Fe0.64Ni0.36 (Invar) | experimental | density 8000 kg/m³
K2Ca2(SO4)3 (calcium langbeinite, orthorhombic) | experimental | density 2680 kg/m³
CaO (300 K) | experimental | density 3350 kg/m³
Cu (1000 K) | experimental | density 8570 kg/m³
AmO2 (298 K) | experimental | density 11800 kg/m³
BaFe12O19 (P63/mmc, magnetoplumbite, theoretical density from unit cell, 298 K) | experimental | density 5320 kg/m³
Sm (α, 293 K) | experimental | density 7520 kg/m³
C (graphite, approximate, 293 K) | experimental | density 2300 kg/m³
Sn (β, 288 K) | experimental | density 7300 kg/m³
Li (natural isotopic composition) | experimental | density 531 kg/m³
SiC (hexagonal, 298 K) | experimental | density 3210 kg/m³
UO2 (fcc, theoretical density, 298 K) | experimental | density 11000 kg/m³